Values from experiment

compound, source, activation energy of diffusion [kJ/mol]
"Au (for Au, 983 to 1273 K)", experimental, 180
"Pb (for Ni, 481 to 593 K)", experimental, 44.5
"Ni (polycrystal, for Ni, 1223 to 1473 K)", experimental, 290
"Al (Fm-3m, fcc, for Al)", experimental, 142